Reported measurements

Q: What density has been measured for Mg2SiO4 (Fd-3m, ringwoodite (γ))?
A: 3.6 g/cm³.